Values from experiment

composition & method & superconducting temperature [°C] \\
\hline
V3Ga & experiment & -256 \\